Values from experiment

Experiment gives HCl (α, orthorhombic) a unit cell of a = 5.082 Å, b = 5.41 Å, c = 5.826 Å.